composition & method & Pockels coefficient [pm/V] \\
\hline
ZnO (P63mc, at 633 nm, zincite, r13, clamped) & experiment & -1.4 \\
ZnS (P63mc, at 633 nm, wurtzite, r33, unclamped) & experiment & 1.85 \\
ZnS (film, at 632.8 nm, cubic, r41, single-crystal film on Si (100)) & experiment & 0.673 \\
HIO3 (α, r52, unclamped) & experiment & 7 \\
NaNO2 (at 546 nm, orthorhombic, r42, unclamped) & experiment & -3 \\
LiNbO3 (at 515 nm, r33) & experiment & 31 \\
BaTiO3 (at 546 nm, tetragonal, effective rc = r33-(n1/n3)^3 r13, clamped) & experiment & 23 \\
GaAs (r41) & experiment & 1.5 \\
Ba2NaNb5O15 (at 633 nm, orthorhombic, r51, clamped, about 100 MHz, 298 K) & experiment & 95 \\
Ca2Nb2O7 (at 632.8 nm, r41, clamped, at 60 MHz, 298 K) & experiment & 2.7 \\
GdCa4O(BO3)3 (at 632.8 nm, r13, unclamped, 298 K) & experiment & 0.1 \\
NH4H2PO4 (paraelectric, point group -42m, r63, unclamped) & experiment & -8.5 \\
SiO2 (r41, unclamped) & experiment & 0.2 \\
LiTaO3 (rhombohedral, 3m, r13, clamped) & experiment & 7 \\
LiTaO3 (at 633 nm, r13, 303 K) & experiment & 7.5 \\
CuCl (at 3390 nm, zincblende, r41, clamped) & experiment & 2.2 \\
(NH4)H2PO4 (tetragonal (-42m), r41, low frequency (unclamped)) & experiment & 24.5 \\
CuCl (at 10600 nm, cubic, r41, low frequency (unclamped)) & experiment & 3.2 \\
LiNbO3 (at 633 nm, r222 (r22), clamped, absolute value, doped with 2% ZrO2, 298 K) & experiment & 2.9 \\
KH2PO4 (at 550 nm, tetragonal, r41) & experiment & 8.6 \\
CdGa2S4 (at 500 nm, r63) & experiment & 3.5 \\
KNbO3 (r33, unclamped) & experiment & 64 \\
BaTiO3 (P4mm, at 670 nm, tetragonal perovskite, r51, clamped) & experiment & 820 \\
GaP (at 633 nm, r41, 298 K) & experiment & -0.97 \\
KTa0.62Nb0.38O3 (at 546 nm, tetragonal, r33, unclamped, includes converse piezoelectric contribution, poled single domain, 295 K) & experiment & 1400 \\
BaTiO3 (P4mm, at 546 nm, tetragonal perovskite, effective rc = r33-(no/ne)^3 r13, clamped) & experiment & 23 \\
LiTaO3 (at 550 nm, r33, wavelength approximate) & experiment & 30.3 \\
ZnSe (F-43m, at 10600 nm, zincblende, r41, unclamped) & experiment & 2.2 \\
NH4H2PO4 (paraelectric, point group -42m, r63, clamped) & experiment & 5.5 \\
Bi12SiO20 (at 500 nm, r41) & experiment & 4.1 \\
GaAs (at 1060 nm, r41 = r52 = r63, low frequency) & experiment & 1.1 \\
GaPO4 (at 632.8 nm, alpha-quartz type, r11, unclamped, IEEE 176-1987 sign, right-handed crystal, 298 K) & experiment & -0.95 \\